In the laboratory, Ba (0 K) shows a cohesive energy of 1.9 eV per atom.
In the laboratory, InN shows a cohesive energy of 3.9 eV per atom.